Measurements on SiC (ceramic, hot pressed, under 0.1% porosity, 298 K) yield a Knoop hardness of 25 GPa.
By experiment, one obtains for SiC (298 K) a Knoop hardness of 24.5 GPa.
By experiment, one obtains for VC (cubic) a Knoop hardness of 26.5 GPa.
By experiment, one obtains for B4C a Knoop hardness of 27 GPa.
By experiment, one obtains for C (Fd-3m, diamond) a Knoop hardness of 68.6 GPa.
Measurements on GaN (film, hexagonal, as-grown, plateau value at higher loads) yield a Knoop hardness of 14.6 GPa.
Measurements on BN (cubic) yield a Knoop hardness of 47 GPa.
Measurements on Al2SiO4F2 (topaz) yield a Knoop hardness of 13.4 GPa.
Measurements on TaB2 (hexagonal) yield a Knoop hardness of 19.6 GPa.
Measurements on AlN (hexagonal) yield a Knoop hardness of 11 GPa.
By experiment, one obtains for BaTiO3 (poled, long indent axis normal to poling direction, load 0.25-1 N) a Knoop hardness of 4.06 GPa.
By experiment, one obtains for Al2O3 (α, monocrystalline fused abrasive grain, 12 grit) a Knoop hardness of 22.4 GPa.
Measurements on C (Fd-3m, (001) face, diamond, type II, 1 kg load, along [100], 298 K) yield a Knoop hardness of 101 GPa.
Measurements on Al2O3 (298 K) yield a Knoop hardness of 19.7 GPa.
By experiment, one obtains for W2C a Knoop hardness of 29.4 GPa.
Measurements on Cr3C2 (orthorhombic) yield a Knoop hardness of 17.7 GPa.
By experiment, one obtains for C (Fd-3m, (110) face, diamond, Type II, along [1-10]) a Knoop hardness of 92.1 GPa.
By experiment, one obtains for C (Fd-3m, (111) face, diamond, type II, load 4.9 N, along [1-10], 298 K) a Knoop hardness of 71.54 GPa.
By experiment, one obtains for SiC (approximate, HK0.1 load) a Knoop hardness of 26 GPa.
By experiment, one obtains for V (Im-3m, bcc, minimum over indenter orientations and crystal faces) a Knoop hardness of 0.79 GPa.
Measurements on Al2O3 (ceramic, Knoop 100, 293 K) yield a Knoop hardness of 23 GPa.
Measurements on WC yield a Knoop hardness of 23.5 GPa.
Measurements on Y3Al5O12 (ceramic) yield a Knoop hardness of 13.5 GPa.
Measurements on Al2O3 (ceramic, 3 N load) yield a Knoop hardness of 20 GPa.
Measurements on Al2O3 (R-3c, corundum, α) yield a Knoop hardness of 16.35 GPa.
Measurements on TiC yield a Knoop hardness of 31.4 GPa.
Measurements on C (diamond) yield a Knoop hardness of 88 GPa.
Measurements on C (Fd-3m, diamond, type Ia, static loading, approximate, 1073 K) yield a Knoop hardness of 40 GPa.
By experiment, one obtains for SiC (ceramic, 3.1 wt% Al2O3 additive, hot pressed 2200 C) a Knoop hardness of 19.3 GPa.
Measurements on BN (F-43m, cubic) yield a Knoop hardness of 44 GPa.
By experiment, one obtains for KH2PO4 ((001) face) a Knoop hardness of 1.2 GPa.
Measurements on TiN yield a Knoop hardness of 17.3 GPa.